Values from experiment

[experimental] C (polycrystal, graphite, isotropic graphite, extrapolated to zero porosity, 298 K): shear modulus = 9.7 GPa
[experimental] Zr (hexagonal): shear modulus = 33 GPa
[experimental] Y3Al5O12 (Ia-3d, garnet, average from measured elastic constants): shear modulus = 112 GPa
[experimental] SiO2 (amorphous, vitreous): shear modulus = 31.5 GPa
[experimental] Pd81Si19 (amorphous): shear modulus = 33.4 GPa
[experimental] TiC0.97 (Fm-3m, rock-salt, from measured single-crystal constants, sqrt(c44(c11-c12)/2), 300 K): shear modulus = 193 GPa
[experimental] Pt (quasi-isotropic, 298 K): shear modulus = 63.12 GPa
[experimental] Rb2Si2O5 (amorphous): shear modulus = 13.9 GPa
[experimental] ZrC (polycrystal, 298 K): shear modulus = 166 GPa
[experimental] Bi (polycrystal, 298 K): shear modulus = 12.2 GPa
[experimental] Rh (polycrystal, 293 K): shear modulus = 148.9 GPa
[experimental] Ba2Si2TiO8 (fresnoite, isotropic average, constant electric field, 298 K): shear modulus = 42.1 GPa
[experimental] Al2O3 (ceramic, sintered): shear modulus = 142 GPa
[experimental] Te (hexagonal): shear modulus = 14.4 GPa
[experimental] MgSiO3 (Pnma, perovskite, 298 K): shear modulus = 177 GPa
[experimental] Sm0.58Y0.42S (Fm-3m, NaCl type, along [100]): shear modulus = 34.7 GPa
[experimental] AlAs (F-43m): shear modulus = 44 GPa
[experimental] Ca: shear modulus = 7.38 GPa
[experimental] Mg (isotropic aggregate, extrapolated to 0 K, averaged literature data, 0 K): shear modulus = 20.1 GPa
[experimental] La: shear modulus = 14.9 GPa
[experimental] Cd (angle as printed, along 30°): shear modulus = 18.03 GPa
[experimental] Cu (torsion modulus, rod axis along given direction, along [111]): shear modulus = 30.4 GPa
[experimental] Ti (P63/mmc, hcp): shear modulus = 39.3 GPa
[experimental] Na0.52WO3 (cubic, Hill average of single-crystal elastic constants, 521 K): shear modulus = 129.6 GPa